{"formula": "LiTaO3 (293 K)", "source": "measured", "elastic constant C13 [GPa]": 80}
{"formula": "TiO2 (P42/mnm, rutile, 298 K)", "source": "measured", "elastic constant C13 [GPa]": 150}
{"formula": "Cs2SO4 (orthorhombic, 293 K)", "source": "measured", "elastic constant C13 [GPa]": 18}
{"formula": "Tb", "source": "measured", "elastic constant C13 [GPa]": 22}
{"formula": "CaSO4 (anhydrite, 298 K)", "source": "measured", "elastic constant C13 [GPa]": 15}
{"formula": "Pr (dhcp)", "source": "measured", "elastic constant C13 [GPa]": 14}
{"formula": "LiNbO3 (constant electric field)", "source": "measured", "elastic constant C13 [GPa]": 71}
{"formula": "Er (P63/mmc, hcp, 298 K)", "source": "measured", "elastic constant C13 [GPa]": 23}